Researchers measured Cu (annealed ETP copper C11000) and found that its resistivity is 1.7 μΩ cm.